GaAs (extrapolated from 310 K, 300 K) | measured | heat capacity 46 J/(mol K)
SiO2 (cristobalite, 297.3 K) | measured | heat capacity 44 J/(mol K)
Pb (normal conditions) | measured | heat capacity 27 J/(mol K)
H3PO4 (298 K) | measured | heat capacity 106 J/(mol K)
Pb2P2O7 (P-1, 298.15 K) | measured | heat capacity 202 J/(mol K)
NbC0.81 (disordered carbon vacancies, smoothed, 298.16 K) | measured | heat capacity 33 J/(mol K)
Mg (P63/mmc, hcp, 298 K) | measured | heat capacity 25 J/(mol K)
Sr (298 K) | measured | heat capacity 26 J/(mol K)
U (298 K) | measured | heat capacity 28 J/(mol K)
ZnCO3 (298 K) | measured | heat capacity 80 J/(mol K)
Ni (fcc, 293 K) | measured | heat capacity 26 J/(mol K)
Tc (hexagonal) | measured | heat capacity 24 J/(mol K)
Bi2Tl (298 K) | measured | heat capacity 74 J/(mol K)
As2O3 (from polynomial fit to data, 298 K) | measured | heat capacity 96 J/(mol K)
Pd (fcc) | measured | heat capacity 26 J/(mol K)
Pb (298 K) | measured | heat capacity 27 J/(mol K)